Experimental results

| compound | saturation magnetisation [T], experimental |
|---|---|
| MgFe2O4 (298 K) | 0.18 |
| Tb | 3.4 |
| ErFeO3 | 0.0081 |
| Ni80Fe20 (Fm-3m, fcc, 290 K) | 1.01 |
| Co70.3Fe4.7Si15B10 (amorphous, melt-quenched ribbon, field annealed, 298 K) | 0.8 |
| FePt (P4/mmm, L1_0) | 1.21 |
| Gd (P63/mmc, α, hcp, 0 K) | 2.63 |
| Co95.2Ta3.6Zr1.2 (amorphous, film, approximate value) | 1.5 |
| SrFe12O19 (298 K) | 0.48 |
| Li0.5Fe2.5O4 (spinel) | 0.35 |
| Ba2Zn1.5Fe12.5O22 (293 K) | 0.239 |
| Co (hexagonal, 293 K) | 1.76 |